Experiment gives CdI2 a melting point of 385 °C. Experiment gives Au0.495Cd0.505 (Pm-3m, B2) a melting point of 626 °C. Experiments find that AgIn5S8 (Fd-3m, spinel) has a melting point of 1075 °C. Experiment gives HfN (cubic) a melting point of 3300 °C. Experiments find that BaGa2GeSe6 (trigonal) has a melting point of 877 °C. Experiments find that Pr2O3 has a melting point of 2212 °C. Experiment gives TaP a melting point of 1660 °C. Experiments find that NbI5 has a melting point of 327 °C. Experiment gives MnAlGe (P4/nmm, tetragonal) a melting point of 786 °C. Experiment gives Tl4SnS4 (monoclinic, congruent) a melting point of 468 °C. Experiment gives TiC a melting point of 3000 °C. Experiment gives K4Nb6O17 (congruent) a melting point of 1163 °C. Experiment gives Tl a melting point of 303.3 °C. Experiments find that ReF6 (triple point) has a melting point of 18.7 °C. Experiment gives Cu2CdGeSe4 (incongruent) a melting point of 824 °C. Experiments find that Ag3PO4 has a melting point of 849 °C. Experiment gives NbB2 (hexagonal) a melting point of 3000 °C. Experiment gives UO2 (ceramic) a melting point of 2865 °C. Experiment gives TaC (approximate) a melting point of 3900 °C. Experiment gives B a melting point of 2079 °C. Experiments find that Hg (solid, triple point, IPTS-68 scale) has a melting point of -38.841 °C. Experiments find that NiI2 has a melting point of 800 °C. Experiments find that ReOF5 has a melting point of 44 °C. Experiment gives MnF2 a melting point of 897 °C.